CaMn(HAsO4)2(H2O)2 (P-1, at 589 nm, fluckite, least principal value) by measurement -> refractive index 1.618
Y2O3 (film, at 611 nm, Eu-doped) by measurement -> refractive index 1.93
SrTiO3 (at 410 nm) by measurement -> refractive index 2.632
NaBSi2O6(H2O) (at 589 nm, searlesite, greatest principal value) by measurement -> refractive index 1.535
Mg0.97Fe0.03SiO3 (at 589 nm, orthopyroxene (enstatite), least principal value) by measurement -> refractive index 1.656
Ta2O5 (amorphous, film, at 500 nm, ion-beam sputtered, annealed at 500 C) by measurement -> refractive index 2.12
CsTiOAsO4 (at 1320 nm, least principal value, 298 K) by measurement -> refractive index 1.8441
Ba2NaNb5O15 (at 457.9 nm, orthorhombic, greatest principal value, 298 K) by measurement -> refractive index 2.4284
PbWO4 (at 589 nm, tetragonal, least principal value) by measurement -> refractive index 2.19
LiF (film, visible) by measurement -> refractive index 1.36
Ca10(PO4)6CO3(H2O) (at 589 nm, in the basal plane) by measurement -> refractive index 1.603
Al2O3 (R-3c, at 3200 nm, sapphire) by measurement -> refractive index 1.704
MgF2 (film, at 550 nm, evaporated) by measurement -> refractive index 1.38
ZrSiO4 (at 589 nm, zircon, in the basal plane) by measurement -> refractive index 1.926
ZnS (P63mc, at 589 nm, wurtzite, single value listed for anisotropic crystal) by measurement -> refractive index 2.35
Na2MgAlF7 (at 589 nm, weberite, middle principal value) by measurement -> refractive index 1.348